Researchers measured Y (298 K) and found that its standard entropy is 44.4 J/(mol K).